composition & method & unit cell \\
\hline
Mg1.0667Fe1.9V0.0333O4 (Fd-3m, ceramic, spinel, quenched from 900 C) & experiment & a = 8.38 Å \\
Nd3Ni13B2 (P6/mmm, 298 K) & experiment & a = 5.02 Å \\
Pb2FeF6 (P42/nbc, tetragonal) & experiment & a = 7.97 Å, c = 16.66 Å \\
Sr5OH(PO4)3 (H5_7 type) & experiment & a = 9.76 Å, c = 7.21 Å \\
HfW2O8 (cubic, 520 K) & experiment & a = 9.11 Å \\
La2Cu2O5 & experiment & c = 27.98 Å \\
LiYb9(SiO4)6O2 (P63/m, powder, apatite) & experiment & a = 9.27 Å, c = 6.64 Å \\
Na4TiO4 (triclinic cell) & experiment & a = 8.78 Å, b = 5.79 Å, c = 6.48 Å \\
MnO(OH) (manganite) & experiment & a = 8.86 Å, b = 5.24 Å, c = 5.7 Å \\
Ga (298 K) & experiment & a = 4.51 Å, b = 4.52 Å, c = 7.64 Å \\
Ce (fcc) & experiment & a = 5.15 Å \\
Sr2IrO4 (90 K) & experiment & a = 5.48 Å, c = 25.83 Å \\
Mn4N (Pm-3m, perovskite, 293 K) & experiment & a = 3.87 Å \\
(NH4)2PbCl6 (cubic) & experiment & a = 10.16 Å \\
Ag & experiment & a = 4.09 Å \\
Pb6Sb14S27 (hexagonal) & experiment & a = 22.15 Å, c = 4.33 Å \\